Q: What superconducting temperature has been measured for K3C60 (fcc)?
A: 19.2 K.

Q: What superconducting temperature has been measured for Ir3Si5Y2 (oI40)?
A: 2.83 K.

Q: What superconducting temperature has been measured for Ba2LaCu3O7?
A: 90 K.

Q: What superconducting temperature has been measured for Bi2Sr2CaCu2O8 (ceramic, 2212, resistive midpoint, Pb-free multiphase sample of nominal BiSrCaCu1.8Oy)?
A: 78 K.